{"formula": "(NH4)2PtCl6 (298 K)", "source": "lab-measured", "heat capacity [J/(mol K)]": 237.7}
{"formula": "LiF (cubic)", "source": "lab-measured", "heat capacity [J/(mol K)]": 42.02}
{"formula": "WC (298 K)", "source": "lab-measured", "heat capacity [J/(mol K)]": 36.09}
{"formula": "CaCO3 (R-3c, calcite, 300 K)", "source": "lab-measured", "heat capacity [J/(mol K)]": 82.25}
{"formula": "KH", "source": "lab-measured", "heat capacity [J/(mol K)]": 37.91}
{"formula": "Ni(NO3)2(H2O)6 (solid)", "source": "lab-measured", "heat capacity [J/(mol K)]": 462}
{"formula": "Y (hcp, 298 K)", "source": "lab-measured", "heat capacity [J/(mol K)]": 26.7}
{"formula": "MnO (Fm-3m, manganosite, 298 K)", "source": "lab-measured", "heat capacity [J/(mol K)]": 45.44}
{"formula": "KF (298 K)", "source": "lab-measured", "heat capacity [J/(mol K)]": 50}
{"formula": "KF (298 K)", "source": "lab-measured", "heat capacity [J/(mol K)]": 50.28}
{"formula": "MoO3 (273 K)", "source": "lab-measured", "heat capacity [J/(mol K)]": 77.14}
{"formula": "CaC2 (298 K)", "source": "lab-measured", "heat capacity [J/(mol K)]": 63}
{"formula": "BaTiO3", "source": "lab-measured", "heat capacity [J/(mol K)]": 100}
{"formula": "ZnS (294 K)", "source": "lab-measured", "heat capacity [J/(mol K)]": 46.8}
{"formula": "As4O6 (298 K)", "source": "lab-measured", "heat capacity [J/(mol K)]": 203.8}
{"formula": "BeO (298 K)", "source": "lab-measured", "heat capacity [J/(mol K)]": 26.2}
{"formula": "LiH (300 K)", "source": "lab-measured", "heat capacity [J/(mol K)]": 29.15}
{"formula": "Ta", "source": "lab-measured", "heat capacity [J/(mol K)]": 26.53}
{"formula": "Fe3Se4 (γ, 298 K)", "source": "lab-measured", "heat capacity [J/(mol K)]": 220.1}
{"formula": "Si (amorphous, 300 K)", "source": "lab-measured", "heat capacity [J/(mol K)]": 21.1}
{"formula": "MgCO3", "source": "lab-measured", "heat capacity [J/(mol K)]": 76.25}
{"formula": "Pt (Fm-3m, fcc)", "source": "lab-measured", "heat capacity [J/(mol K)]": 25.61}
{"formula": "Au (mean over range, 273 to 373 K)", "source": "lab-measured", "heat capacity [J/(mol K)]": 26.7}
{"formula": "Eu2O3 (300 K)", "source": "lab-measured", "heat capacity [J/(mol K)]": 115.7}